formula, source, work function [eV]
"TiO2 ((110) face, stoichiometric surface restored by re-annealing in air)", experimental, 4.83
CaB6 (Richardson constant 2.6 A/cm2K2), experimental, 2.86